Values from experiment

Task: give the experimental result for MoS2 (ultrathin 2D layer).
Answer: Young's modulus 270 GPa

Q: What Young's modulus has been measured for V (isotropic)?
A: 127.6 GPa.